In the laboratory, Cu2FeSnSe4 (p-type, Hall, 300 K) shows a hole mobility of 1.5 cm²/(V s).